formula, source, saturation moment per atom [μB]
"CoFeGaO4 (spinel, slowly cooled)", experimental, 0.55
"CoTi3S6 (saturation moment, per intercalated metal atom)", experimental, 0.05
Fe3Sn2 (monoclinic), experimental, 1.29
"Tm (along c, 0 K)", experimental, 7.14